Experimental results

As measured, Al65Cu20Fe10Mn5 (one-dimensional quasicrystal, first of three variants) is found to have a unit cell of a = 18.4 Å, c = 12 Å.